Experimental results

Gd | measured | Curie temperature 290.1 K
Er2Co7B3 | measured | Curie temperature 320 K
La0.62Bi0.05Ca0.33MnO3 | measured | Curie temperature 242 K
Co3Hf (Fd-3m, C15) | measured | Curie temperature 40 K